composition, source, superconducting temperature [K]
"WC (cubic, metastable, splat-cooled)", measured, 10
"Tl2Ba2Ca2Cu3O10 (Tl-2223, maximum reported for the family, reached at n = 3)", measured, 128
MoC, measured, 9.76
In (face-centered tetragonal), measured, 3.407
Bi2Sr2Ca0.5Y0.5Cu2O8.33 (Bi-2212), measured, 40
Pb0.6Tl0.4 (approximate value), measured, 5.8
Na2KC60 (polycrystal), measured, 2.5
"YBa2Cu3O6.8 (film, approximate, epitaxial films on MgO)", measured, 85
Os, measured, 0.67
"YBa2Cu3O6.8 (1-2-3 phase, layered perovskite-like, oxygen content approximate)", measured, 95
Rh2P, measured, 1.3
Tc0.957Ru0.043 (hcp), measured, 7.07
"Pd7P3 (low-temperature, complex)", measured, 0.7
"MgB2 (film, onset, best sputtered films, c-axis oriented)", measured, 35
HgBa2CuO4 (tetragonal 1201), measured, 95
V3Si, measured, 17.1